Laboratory data

formula	thermal conductivity (experimental) [W/(m K)]
Pd (annealed, 296 K)	72
Ti0.95Hf0.05NiSn (F-43m, half-Heusler, total, 298 K)	5.3
SiO2 (α-quartz, along c, 273 K)	11
C (Fd-3m, diamond, approximate, synthetic type Ib, spontaneous crystallization, limited by structural imperfection, 600 K)	700
ThO2 (sample density 9.11 g/cm3, 1500 K)	2.7
Ni0.78Cr0.22 (approximate, alloy composition given in wt%, 973 K)	23
BeAl2O4 (Pnma, chrysoberyl, Cr-doped (alexandrite), 295 K)	20
Cs (purest specimen, impurity-limited, 20 K)	61
MgO (298 K)	42
UN (Fm-3m, rocksalt, 1273 K)	26
Bi2TeSe2 (total, n-type, conductivity 830 S/cm)	1.4
U (173 K)	24
Si3N4 (ceramic, sintered, 293 K)	35
Si (film, polysilicon, CMOS gate layer, 300 K)	37
Fe (200 K)	94
MgAl2O4 (373 K)	15
Y2O3 (ceramic, black, 99% pure, H2-treated, 0.5-4% porosity, 773 K)	10
Al6Si2O13 (mullite, 0% porosity, 1473 K)	3.8
Bi2Te2.7Se0.3 (polycrystal, n-type, as-drawn fibre core, nanocrystalline grains, 300 K)	0.59
Re (77 K)	64
SiC (F-43m, polycrystal, 3C, CVD, commercial PureSiC grade, 298 K)	115
Sb2Te3 (8.9e+19 carriers per cm³, total, p-type, in the basal plane, 300 K)	5
CaO (ceramic, corrected to zero porosity, 673 K)	9.2
KCl (typical value, depends on purity and specimen size, 1 K)	30
BaTiO3 (ceramic, 3.4% porosity, 800 K)	2.1
Mo (1773 K)	82
Bi2Te2Se (total, zero Seebeck coefficient, conductivity 85 S/cm)	1.6
Pd0.603Ag0.397 (293 K)	29
Ne (solid, 3 K)	4.6
Nd2Zr2O7 (Fd-3m, ceramic, pyrochlore, approximate value, 673 K)	1.4
Ag (400 K)	425
KCr(SO4)2(H2O)12 (typical, depends on purity and specimen size, 0.2 K)	0.05